Reported measurements

Experiment gives Li2IrO3 (C2/m, approximate) a Néel temperature of 15 K. Experiment gives Eu a Néel temperature of 91 K. Experiment gives Nd (P63/mmc, double hcp, approximate; sinusoidal antiferromagnet) a Néel temperature of 19 K. Experiment gives Ag0.5Ga0.5Cr2S4 (approximate) a Néel temperature of 10 K. Experiment gives Dy a Néel temperature of 177.5 K. Experiments find that Sr2ErRuO6 (double perovskite) has a Néel temperature of 42 K. Experiment gives Sm (listed as magnetic ordering temperature) a Néel temperature of 106 K. Experiment gives (NH4)2FeCl5(H2O) (Pnma, lower of two listed transition temperatures) a Néel temperature of 6.87 K. Experiment gives CeIn3 (ambient pressure) a Néel temperature of 10 K. Experiment gives DyTl3 (Pm-3m, AuCu3 type) a Néel temperature of 11 K. Experiments find that LiFePO4 has a Néel temperature of 50 K. Experiment gives Dy a Néel temperature of 184 K. Experiments find that Mg0.2Co0.2Ni0.2Cu0.2Zn0.2O (Fm-3m, rock-salt) has a Néel temperature of 113 K. Experiment gives La2CuO4 (orthorhombic, approximate, oxygen off-stoichiometric sample) a Néel temperature of 200 K. Experiment gives LaVO3 (P21/c, perovskite) a Néel temperature of 145 K. Experiment gives CeB6 (dipolar antiferromagnetic order; antiferroquadrupolar transition at higher temperature) a Néel temperature of 2.3 K. Experiment gives Gd0.5Er0.5Cr0.9Mn0.1O3 (Cr sublattice ordering, canted antiferromagnet, 100 Oe) a Néel temperature of 132.77 K. Experiments find that FeCl3 has a Néel temperature of 8.7 K. Experiments find that BiCrO3 (distorted perovskite) has a Néel temperature of 110 K. Experiments find that KO2 has a Néel temperature of 7 K. Experiments find that Tm (c-axis moment oscillation below this temperature) has a Néel temperature of 53 K. Experiments find that DyMo6S8 has a Néel temperature of 0.4 K. Experiments find that CdCr2O4 (spinel) has a Néel temperature of 9 K. Experiments find that V2O3 (coincides with metal-insulator transition) has a Néel temperature of 168 K.